Experimental results

Fe0.008Cu0.992 (spin-glass alloy, clusters may enhance moment, for Fe) | measured | effective paramagnetic moment 7.5 μB